{"formula": "(Fe2O3)0.65(SrO)0.35 (amorphous, relative to α-Fe at room temperature, for Fe, 299 K)", "source": "measured", "isomer shift [mm/s]": 0.31}
{"formula": "ICl (127I, relative to I in ZnTe, for I, 4.2 K)", "source": "measured", "isomer shift [mm/s]": -0.6}
{"formula": "Fe2O3 (relative to bcc alpha-Fe, for Fe)", "source": "measured", "isomer shift [mm/s]": 0.37}
{"formula": "Eu1.85Ce0.15CuO4 (I4/mmm, ceramic, T', relative to EuF3; sintered 1100 C, argon annealed 885 C, for Eu, 298 K)", "source": "measured", "isomer shift [mm/s]": 0.79}
{"formula": "EuSi2 (against Eu2O3, for Eu, 83 K)", "source": "measured", "isomer shift [mm/s]": -11}
{"formula": "FeSO4(H2O)4 (relative to Fe metal, for Fe)", "source": "measured", "isomer shift [mm/s]": 1.2}
{"formula": "Ti0.869Fe0.131 (powder, β, against Co-57 in stainless steel source at 20 C, for Fe, 1173 K)", "source": "measured", "isomer shift [mm/s]": -0.48}
{"formula": "(NH4)2Np2O7(H2O) (relative to NpO2, for Np, 4.2 K)", "source": "measured", "isomer shift [mm/s]": -39}
{"formula": "Sn2(NCS)Cl3 (against alpha-Sn, for Sn, 80 K)", "source": "measured", "isomer shift [mm/s]": 1.9}
{"formula": "Yb2S3 (170Yb 84 keV line, absorber relative to source of Yb in Tm metal, for Yb)", "source": "measured", "isomer shift [mm/s]": 0.06}
{"formula": "Fe0.958C0.042 (bct martensite, relative to iron; Fe first-nearest neighbour to C, for Fe, 298 K)", "source": "measured", "isomer shift [mm/s]": -0.03}
{"formula": "GdI3 (129I, relative to ZnTe, for I, 77 K)", "source": "measured", "isomer shift [mm/s]": -0.38}
{"formula": "Cu2SiTe3 (against ZnTe source, for Te)", "source": "measured", "isomer shift [mm/s]": 0.18}
{"formula": "Pr2Fe17 (6c site, relative to room-temperature alpha-Fe, for Fe, 85 K)", "source": "measured", "isomer shift [mm/s]": 0.24}
{"formula": "NiFeF5(H2O)2 (powder, inverse weberite, Fe3+ site, relative to metallic iron at 300 K, for Fe)", "source": "measured", "isomer shift [mm/s]": 0.45}
{"formula": "KRuO4 (relative to Ru metal, for Ru)", "source": "measured", "isomer shift [mm/s]": 0.82}
{"formula": "Li2.29Ti2.83Fe0.13O7 (Pnma, ramsdellite, vs alpha-Fe; octahedral Fe(III), 55% subspectrum, for Fe)", "source": "measured", "isomer shift [mm/s]": 0.33}
{"formula": "EuTiO3 (151Eu, Eu2+, against Eu2O3, for Eu, 298 K)", "source": "measured", "isomer shift [mm/s]": -14}
{"formula": "AuBr (relative to Au/Pt source at 4.2 K, for Au, 4.2 K)", "source": "measured", "isomer shift [mm/s]": -1.5}
{"formula": "K3NpO2F5 (relative to NpO2, for Np)", "source": "measured", "isomer shift [mm/s]": -46}
{"formula": "Ba0.2La0.8CoO3 (relative to Fe metal; high-energy line, high-spin trivalent site, for Fe, 295 K)", "source": "measured", "isomer shift [mm/s]": 0.47}
{"formula": "Na4XeO6 (129Xe, against NaI source at 4.2 K, for Xe, 4.2 K)", "source": "measured", "isomer shift [mm/s]": -0.3}
{"formula": "FeCl2(H2O)2 (relative to iron metal, for Fe, 298 K)", "source": "measured", "isomer shift [mm/s]": 0.99}
{"formula": "YBa4Cu2.95Fe0.05O8.5 (1-4-3, vs bcc Fe at room temperature; doublet A; vacuum-annealed at 700 C, oxygen content nominal, for Fe, 298 K)", "source": "measured", "isomer shift [mm/s]": -0.16}
{"formula": "NH4SnBr3 (relative to SnO2, liquid nitrogen temperature, for Sn)", "source": "measured", "isomer shift [mm/s]": 3.8}
{"formula": "IrF5 (relative to Ir metal, for Ir, 4.2 K)", "source": "measured", "isomer shift [mm/s]": 0.06}
{"formula": "DyCo3FeB (6i site, relative to alpha-Fe, for Fe, 85 K)", "source": "measured", "isomer shift [mm/s]": -0.071}
{"formula": "EuCl2 (against EuF3, for Eu)", "source": "measured", "isomer shift [mm/s]": -13}
{"formula": "Sm0.77Y0.23S (against EuF3 source, for Sm, 298 K)", "source": "measured", "isomer shift [mm/s]": -0.37}
{"formula": "Fe2O3 (maghemite (γ), relative to alpha-Fe; site with 488 kG field, for Fe, 298 K)", "source": "measured", "isomer shift [mm/s]": 0.27}
{"formula": "Ca2Fe5Si8O22(OH)2 (ferroactinolite, relative to metallic Fe; Fe2+ at M2 site, for Fe, 298 K)", "source": "measured", "isomer shift [mm/s]": 1.1}
{"formula": "Sn (dilute Au impurity in host (197Pt-doped), relative to Au metal, for Au, 4.2 K)", "source": "measured", "isomer shift [mm/s]": 4.3}